Reported measurements

Experiments find that Al0.25In0.75N (P63mc, film, wurtzite) has a unit cell of a = 3.44 Å, c = 5.54 Å.
Experiments find that AgSmS2 (monoclinic AgYbS2 type) has a unit cell of a = 7.78 Å, b = 7.78 Å, c = 12.32 Å.
Experiment gives La1.85Sr0.15Cu0.8Zn0.2O4 (powder, tetragonal) a unit cell of a = 3.79 Å, c = 13.16 Å.
Experiments find that VC (Fm-3m, B1 (NaCl)) has a unit cell of a = 4.17 Å.
Experiment gives NaMgH3 (orthorhombic perovskite, GdFeO3 type) a unit cell of a = 5.46 Å, b = 7.7 Å, c = 5.41 Å.
Experiments find that Tl2PbSiS4 has a unit cell of a = 8.81 Å, b = 9.02 Å, c = 10.44 Å.
Experiments find that LaSe (fcc) has a unit cell of a = 6.07 Å.
Experiments find that InAs0.2Sb0.8 (melt-grown and zone refined) has a unit cell of a = 6.41 Å.
Experiment gives GdMnO3 (orthorhombic perovskite, from nitrate solution, oxygen content not analysed) a unit cell of a = 5.31 Å, b = 5.85 Å, c = 7.43 Å.
Experiment gives GeSe (orthorhombic, 298 K) a unit cell of a = 4.39 Å, b = 3.84 Å, c = 10.83 Å.
Experiment gives Ca2Al4Si8O24(H2O)13 (R-3m, chabazite) a unit cell of a = 13.78 Å, c = 14.97 Å.
Experiment gives NaEu9(SiO4)6O2 (P63/m, powder, apatite) a unit cell of a = 9.46 Å, c = 6.91 Å.
Experiment gives Ag2S (Im-3m, argentite, cubic form, stable above 180 C) a unit cell of a = 4.89 Å.
Experiments find that K2UF6 (β1) has a unit cell of a = 6.54 Å, c = 3.78 Å.
Experiments find that Bi2Sr2CaCu2O8 (O8+delta) has a unit cell of a = 5.41 Å, b = 5.41 Å, c = 30.91 Å.
Experiment gives Cu2CdGeS4 (orthorhombic) a unit cell of b = 6.56 Å.
Experiments find that Ni(NH4)2P4O12(H2O)7 has a unit cell of a = 13.84 Å, b = 9.62 Å, c = 7.48 Å.
Experiments find that Sn (β, body-centred tetragonal, 293 K) has a unit cell of a = 5.83 Å, c = 3.18 Å.
Experiments find that NaBa2Nb5O15 (orthorhombic tungsten bronze) has a unit cell of a = 17.59 Å, b = 17.64 Å, c = 7.99 Å.
Experiment gives CrF3(H2O)3 (α-AlF3·3H2O type) a unit cell of a = 9.36 Å, c = 9.45 Å.
Experiment gives Mo2S3 a unit cell of a = 6.09 Å, b = 3.21 Å, c = 8.63 Å.
Experiment gives CrTiNdO5 (powder) a unit cell of a = 7.56 Å, b = 8.67 Å, c = 5.8 Å.
Experiments find that UBC (UBC type (oC12)) has a unit cell of a = 3.6 Å, b = 11.97 Å, c = 3.35 Å.
Experiment gives VO2 (monoclinic, low-temperature, 298 K) a unit cell of b = 4.54 Å.
Experiment gives SmBa2Cu3O7 (orthorhombic, fresh sample, oxygen content estimated from cell) a unit cell of a = 3.85 Å, b = 3.89 Å, c = 11.71 Å.
Experiments find that Mn6N5 (tetragonal) has a unit cell of a = 4.21 Å, c = 4.15 Å.
Experiments find that ZnO (P63mc, film, wurtzite, strained sprayed film on glass, 0.125 M precursor, 298 K) has a unit cell of c = 5.18 Å.
Experiment gives Hg2GeSe4 (tetragonal, low-temperature modification) a unit cell of a = 5.68 Å.
Experiment gives La4NiS7 (P63, hexagonal) a unit cell of a = 10.26 Å, c = 5.74 Å.
Experiment gives CrY2S4 (orthorhombic) a unit cell of a = 12.58 Å, b = 12.5 Å, c = 7.59 Å.
Experiment gives Fe (Fm-3m, γ (fcc), high-temperature phase) a unit cell of a = 3.64 Å.
Experiment gives GdBO3 (vaterite type, orthorhombic cell, possibly hexagonal) a unit cell of a = 3.83 Å, b = 6.63 Å, c = 8.89 Å.